Laboratory data

Researchers measured Po (for Po-Po) and found that its bond length is 3.4 Å. Researchers measured Ca3Al2Si3O12 (mean over SiO4 tetrahedra, for Si-O) and found that its bond length is 1.649 Å. When Li12Si7 (Pnma, for Li-Si) is measured, the bond length is 2.589 Å. Researchers measured CaSi2O5 (P-1, triclinic titanite-related, average for five-coordinated Si site, quenched to room pressure, for Si-O, 298 K) and found that its bond length is 1.73 Å. When HgSb4S8 (C2/c, within S2 group, for S-S) is measured, the bond length is 2.06 Å. When NaY(SO4)2(H2O) (shortest Na-O distance, for Na-O) is measured, the bond length is 2.354 Å. When Tb80Ga20 (amorphous, asymmetric line shape analysis, for Ga-Tb, 200 K) is measured, the bond length is 3.12 Å. When RbMnF4 (long equatorial bond, second Mn site, for Mn-F, 9.6 K) is measured, the bond length is 2.094 Å. Researchers measured TiS3 (P21/m, ZrSe3 type, variant B, for Ti-S) and found that its bond length is 2.358 Å. When Mg2GeO4 (Pnma, olivine type, T-O(3) bond of tetrahedron, for Ge-O) is measured, the bond length is 1.757 Å. Researchers measured C (diamond, for C-C) and found that its bond length is 1.5 Å. Researchers measured Fe0.85Cu0.15NbO4 (P2/c, polycrystal, monoclinic, nominal composition, for Nb-O, 298 K) and found that its bond length is 1.84 Å.